Experimental results

Measurements on Ce (γ) yield a Poisson's ratio of 0.25.
Measurements on YbAl2 yield a Poisson's ratio of 0.102.
By experiment, one obtains for Rb (body-centered cubic) a Poisson's ratio of 0.356.
Measurements on Fe (220 K) yield a Poisson's ratio of 0.286.
Measurements on Zn (isotropic) yield a Poisson's ratio of 0.249.
By experiment, one obtains for Ge (isotropic aggregate from single-crystal elastic data) a Poisson's ratio of 0.207.
By experiment, one obtains for Al2O3 (ceramic, 99.5% alumina, sintered, not fully dense) a Poisson's ratio of 0.21.
Measurements on K yield a Poisson's ratio of 0.35.
By experiment, one obtains for Cu (Fm-3m, polycrystal, fcc) a Poisson's ratio of 0.344.
Measurements on ZrC (polycrystal, cubic, polycrystal average from single-crystal data, 293 K) yield a Poisson's ratio of 0.196.
Measurements on H2O (P63/mmc, ice Ih, nu31 = -S13/S33, stress along c, transverse strain in basal plane, along c, 257 K) yield a Poisson's ratio of 0.274.
Measurements on SiC (ceramic, typical matrix material value) yield a Poisson's ratio of 0.2.
By experiment, one obtains for Th a Poisson's ratio of 0.27.
Measurements on NaCl (Fm-3m, rock salt, Hill average of measured single-crystal constants, 295 K) yield a Poisson's ratio of 0.252.
By experiment, one obtains for SiO2 (amorphous, silica glass, 1273 K) a Poisson's ratio of 0.175.
Measurements on Pb yield a Poisson's ratio of 0.428.